Laboratory data

Researchers measured Se (at 10600 nm, trigonal, along c) and found that its refractive index is 3.4. Researchers measured BeAl2O4 (at 589 nm, chrysoberyl, average over directions) and found that its refractive index is 1.74.